Measured properties

BaTiO3 (ceramic, perovskite, poled ceramic, sample II, derived from measured d and compliances, 298 K) by measurement -> piezoelectric coefficient e33 17 C/m²